{"formula": "BaZnF4 (at 589 nm, middle principal value)", "source": "experimental", "refractive index": 1.5144}
{"formula": "K2Mg(SO4)2(H2O)6 (at 589 nm, schoenite, greatest principal value)", "source": "experimental", "refractive index": 1.476}
{"formula": "Zn3(AsO4)2(H2O)8 (at 589 nm, koettigite)", "source": "experimental", "refractive index": 1.638}
{"formula": "P2O5 (at 589 nm, tetragonal, in the basal plane)", "source": "experimental", "refractive index": 1.599}
{"formula": "Co (at 1240 nm, along c)", "source": "experimental", "refractive index": 4.46}
{"formula": "Al2O3 (R-3c, at 589 nm, corundum, synthetic colour-change sapphire, lightly doped, least principal value)", "source": "experimental", "refractive index": 1.761}
{"formula": "Ca2P2O7 (at 589 nm, least principal value)", "source": "experimental", "refractive index": 1.584}
{"formula": "C (Fd-3m, at 546.1 nm, diamond, natural)", "source": "experimental", "refractive index": 2.4237}